Measured properties

Zn2SiO4 (ceramic, about 95% pure, balance glass, 298 to 623 K) was studied experimentally, and its linear thermal expansion coefficient equals 1.6 10⁻⁶/K.

As measured, Cu (88 to 170 K) is found to have a linear thermal expansion coefficient of 12 10⁻⁶/K.

As measured, Sb (along c, 273 to 373 K) is found to have a linear thermal expansion coefficient of 17 10⁻⁶/K.

As measured, BeAl2O4 (chrysoberyl, along c) is found to have a linear thermal expansion coefficient of 5 10⁻⁶/K.

As measured, C (film, vacuum or vapour deposited carbon resistor film) is found to have a linear thermal expansion coefficient of 2.9 10⁻⁶/K.

As measured, CaO (300 to 673 K) is found to have a linear thermal expansion coefficient of 13 10⁻⁶/K.

Th (fcc, mean up to 923 K) was studied experimentally, and its linear thermal expansion coefficient equals 12 10⁻⁶/K.

ZnSe (F-43m, zincblende, 300 K) was studied experimentally, and its linear thermal expansion coefficient equals 7.7 10⁻⁶/K.

C (polycrystal, graphite, pyrolytic graphite, along c, 3033 K) was studied experimentally, and its linear thermal expansion coefficient equals 23 10⁻⁶/K.

SiO2 (polycrystal, tridymite, 293 to 473 K) was studied experimentally, and its linear thermal expansion coefficient equals 25 10⁻⁶/K.

In (along c, 300 K) was studied experimentally, and its linear thermal expansion coefficient equals -16 10⁻⁶/K.

As measured, LaLuO3 (perovskite, 298 to 1273 K) is found to have a linear thermal expansion coefficient of 4.1 10⁻⁶/K.

As measured, Zn (P63/mmc, hcp, in the basal plane, 293 K) is found to have a linear thermal expansion coefficient of 15 10⁻⁶/K.

CaWO4 (I41/a, powder, scheelite, along a, 298 to 1273 K) was studied experimentally, and its linear thermal expansion coefficient equals 13 10⁻⁶/K.

Al2O3 (ceramic, 100 K) was studied experimentally, and its linear thermal expansion coefficient equals 0.6 10⁻⁶/K.

As measured, NaClO3 (307.4 K) is found to have a linear thermal expansion coefficient of 45 10⁻⁶/K.

Yb (fcc, 500 K) was studied experimentally, and its linear thermal expansion coefficient equals 27 10⁻⁶/K.

CdTe (cubic, 273 to 723 K) was studied experimentally, and its linear thermal expansion coefficient equals 6.2 10⁻⁶/K.

As measured, NaI (Fm-3m, rocksalt, 100 K) is found to have a linear thermal expansion coefficient of 34 10⁻⁶/K.

As measured, V (Im-3m, bcc) is found to have a linear thermal expansion coefficient of 7.8 10⁻⁶/K.

As measured, Al2O3 (R-3c, α, mean up to 800 C) is found to have a linear thermal expansion coefficient of 9.2 10⁻⁶/K.

Cu (253 to 373 K) was studied experimentally, and its linear thermal expansion coefficient equals 17 10⁻⁶/K.

GaP (800 K) was studied experimentally, and its linear thermal expansion coefficient equals 6.1 10⁻⁶/K.

As measured, BaZr0.8Y0.2O3 (perovskite, oxygen-deficient (O3-delta), in air, 373 to 1173 K) is found to have a linear thermal expansion coefficient of 8.2 10⁻⁶/K.